{"formula": "Fe2O3 (hematite (α), synthetic)", "source": "experimental", "Néel temperature [°C]": 670}
{"formula": "Fe2O3 (R-3c, hematite (α, corundum type), disappearance of Zeeman splitting)", "source": "experimental", "Néel temperature [°C]": 690}
{"formula": "FeSiO3 (ferrosilite)", "source": "experimental", "Néel temperature [°C]": -233}
{"formula": "Mn", "source": "experimental", "Néel temperature [°C]": -170}
{"formula": "FeO (wustite)", "source": "experimental", "Néel temperature [°C]": -83}
{"formula": "Ir0.18Mn0.82", "source": "experimental", "Néel temperature [°C]": 417}
{"formula": "Cr (approximate, from elastic anomaly)", "source": "experimental", "Néel temperature [°C]": 37}
{"formula": "BiFeO3 (R3c)", "source": "experimental", "Néel temperature [°C]": 370}
{"formula": "BiFeO3 (rhombohedrally distorted perovskite)", "source": "experimental", "Néel temperature [°C]": 370}
{"formula": "Fe2O3 (R-3c, hematite (α), listed as Curie temperature of weak ferromagnetism)", "source": "experimental", "Néel temperature [°C]": 675}
{"formula": "FeOOH (Cmcm, lepidocrocite (γ))", "source": "experimental", "Néel temperature [°C]": -200}
{"formula": "MnPt (P4/mmm, CuAuI type)", "source": "experimental", "Néel temperature [°C]": 700}
{"formula": "Fe2O3 (hematite, canted antiferromagnet, given as Curie point)", "source": "experimental", "Néel temperature [°C]": 696}
{"formula": "FeBO3 (easy-plane weak ferromagnet below this temperature)", "source": "experimental", "Néel temperature [°C]": 75}
{"formula": "Eu", "source": "experimental", "Néel temperature [°C]": -184}
{"formula": "FeOOH (goethite (α), well-crystalline samples)", "source": "experimental", "Néel temperature [°C]": 120}
{"formula": "FeO (wustite)", "source": "experimental", "Néel temperature [°C]": -87}
{"formula": "FeS (NiAs type)", "source": "experimental", "Néel temperature [°C]": 320}
{"formula": "Ce", "source": "experimental", "Néel temperature [°C]": -260.6}
{"formula": "FeOOH (akaganeite (β))", "source": "experimental", "Néel temperature [°C]": 20}
{"formula": "Fe2O3 (R-3c, hematite (α), canted antiferromagnet, printed as Curie temperature)", "source": "experimental", "Néel temperature [°C]": 675}
{"formula": "Cr2O3 (R-3c, corundum, approximate)", "source": "experimental", "Néel temperature [°C]": 33}